| composition | hole mass [m_e], measured |
|---|---|
| AlSb (F-43m, density-of-states) | 0.9 |
| Cu2O | 0.7 |
| CdTe (magnetic field along <111>, mass in plane normal to field, light holes) | 0.12 |
| GaAs (cubic (Td), heavy holes) | 0.47 |
| GaAs (density-of-states) | 0.5 |
| InSb (heavy hole, along [110]) | 0.42 |
| LaCuOSe (film, 1.7e+21 carriers per cm³, Mg-doped, degenerate p-type, epitaxial film, 298 K) | 1.6 |
| SiC (α, 300 K) | 1 |
| GaSb (light holes) | 0.052 |
| Ge (average over warped band, light holes) | 0.04 |
| ZnS (average weighted mass) | 0.57 |
| InSb (F-43m, zincblende, along [100], light holes) | 0.02 |
| GeTe (α, light holes) | 1.15 |
| Si (average effective mass, p-type, derived using acoustic-scattering absorption theory, 300 K) | 0.38 |
| Si (averaged mass) | 0.56 |
| Si (Fd-3m, diamond, heavy holes, 300 K) | 0.54 |
| GaAs (heavy holes) | 0.43 |
| GaP (F-43m, zincblende) | 0.6 |
| GaAs (F-43m, zincblende, light holes) | 0.085 |
| CrSi2 (P6222, C40, density-of-states) | 3.2 |
| Si (Fd-3m, diamond cubic, approximate) | 0.39 |
| InSb (zincblende, light holes, 20 K) | 0.016 |
| GaSb (p-type, cyclotron mass, B along [100], heavy holes) | 0.29 |
| GaSe (P63/mmc, hexagonal, along c) | 0.2 |